Values from experiment

## Pb2Mn2O2Si2O7 (kentrolite)
Lab-measured results
density: 6.2 g/cm³

## NaHSeO3
Lab-measured results
density: 3.06 g/cm³